compound & method & heat capacity [cal/(mol K)] \\
\hline
ThC1.98 (298.15 K) & experiment & 14 \\
Li3N (298 K) & experiment & 18 \\
Sn (gray, 288.1 K) & experiment & 5.9 \\
LiCl(H2O) (279 to 360 K) & experiment & 24 \\